Reported measurements

- Sm2(MoO4)3 (orthorhombic): formation enthalpy (experimental) -4276 kJ/mol
- Al(OH)3 (amorphous, 298 K): formation enthalpy (experimental) -1276 kJ/mol
- Co2P (rhomb, 298 K): formation enthalpy (experimental) -187.4 kJ/mol
- Li2BeCl4 (298 K): formation enthalpy (experimental) -1320 kJ/mol
- GeS (298 K): formation enthalpy (experimental) -69 kJ/mol
- NbN (298 K): formation enthalpy (experimental) -246.86 kJ/mol
- KBrO4 (298 K): formation enthalpy (experimental) -287 kJ/mol
- CuCl (298 K): formation enthalpy (experimental) -137.3 kJ/mol
- Mg(NO3)2 (298 K): formation enthalpy (experimental) -790.7 kJ/mol
- Mn2O3 (298 K): formation enthalpy (experimental) -960.5 kJ/mol
- SiO2 (α quartz, 298 K): formation enthalpy (experimental) -910.74 kJ/mol
- UO2(OH)2(H2O) (schoepite, 298.15 K): formation enthalpy (experimental) -1826.1 kJ/mol
- Rb2CO3 (298 K): formation enthalpy (experimental) -1128 kJ/mol
- Fe2O3 (R-3c, hematite, 298 K): formation enthalpy (experimental) -822.7 kJ/mol
- Ga2O3 (298 K): formation enthalpy (experimental) -1080 kJ/mol
- CdSb (298 K): formation enthalpy (experimental) -13.3 kJ/mol